Measured properties

Researchers measured Sm0.5Y2.5ScFe4O12 (garnet, K1, in 2.2 T field, field dependent, 77 K) and found that its magnetic anisotropy constant is -0.016 MJ/m³.